Values from experiment

Task: give the experimental result for NdCo2.5Fe1.5B (1b site, for Nd, 2 K).
Answer: ordered moment 1.8 μB

Q: What ordered moment has been measured for NpNi2Ge2 (I4/mmm, ThCr2Si2 type, for Np)?
A: 1.3 μB.

Q: What ordered moment has been measured for PrNi2Si2 (for Pr)?
A: 2.6 μB.

Q: What ordered moment has been measured for Ni3Mn (atomically ordered alloy, approximate value, for Mn)?
A: 3.15 μB.

Task: give the experimental result for NdBa2Cu3O6.35 (Cu2 site, for Cu, in the basal plane).
Answer: ordered moment 0.27 μB

Task: give the experimental result for Y2Fe13.72Si0.28B (P42/mnm, 4e site, for Fe, 8 K).
Answer: ordered moment 2.4 μB

Task: give the experimental result for MnHg (for Mn).
Answer: ordered moment 3.9 μB

Q: What ordered moment has been measured for Th2Fe17 (9d site, for Fe, 85 K)?
A: 2.14 μB.